Reported measurements

| compound | cohesive energy [kJ/mol], experimental |
|---|---|
| Ar (solid, sublimation heat) | 7.73 |
| W (Im-3m, bcc, standard enthalpy of atomisation, 298 K) | 849.4 |
| W (enthalpy of sublimation) | 851 |
| Ru (P63/mmc, hcp, standard enthalpy of atomisation) | 602.5 |
| Ga (standard enthalpy of atomization at 298 K, 298 K) | 289 |
| Pb (atomisation enthalpy at 298 K, 298.15 K) | 195 |
| Pb (enthalpy of atomization) | 196 |
| InAs (F-43m, zincblende, heat of atomization at 298 K, from thermochemical data, 298 K) | 600 |
| Os (standard enthalpy of atomization) | 789 |
| Ga (atomisation enthalpy at 298 K, 298 K) | 277 |
| Sb (enthalpy of atomisation at 298 K, 298 K) | 259 |
| Fe | 392.9 |
| Li (Im-3m, bcc, standard enthalpy of atomization, 298 K) | 161 |
| Cd (P63/mmc, A3 (hcp), enthalpy of sublimation at 298 K, 298 K) | 111.8 |
| SiO2 (P41212, α-cristobalite, enthalpy of atomisation from thermochemical data, 298 K) | 1855.3 |
| Ag (sublimation enthalpy at 298 K, 298 K) | 286 |
| Tb (hcp, atomization enthalpy at 298.15 K, not 0 K, 298.15 K) | 389 |
| Fe (enthalpy of atomisation at 298.15 K, 298.15 K) | 416.3 |
| Sn (standard atomisation enthalpy) | 301 |
| Cr (standard enthalpy of atomisation) | 398 |
| Mn (standard enthalpy of atomisation at 298 K, 298 K) | 284.5 |
| Tb (sublimation enthalpy to monatomic gas at 298 K, 298 K) | 388.7 |
| Ca (atomization enthalpy at 298 K, 298 K) | 178 |
| Pt (enthalpy of atomisation, 298 K) | 566 |
| Co (standard enthalpy of atomisation at 298.15 K, 298 K) | 424.7 |
| Sc (atomisation enthalpy at 298 K, 298 K) | 378 |
| Sc (atomization enthalpy at 298 K, not 0 K, 298 K) | 377.8 |
| MgO (atomization energy of the solid, per formula unit) | 1040 |
| Ni (standard enthalpy of atomization, 298 K) | 430 |
| LiF (enthalpy of atomization) | 849 |
| As (enthalpy of atomisation at 298.15 K, 298 K) | 288 |
| Re (standard enthalpy of atomisation from the element's standard state, not 0 K energy) | 775 |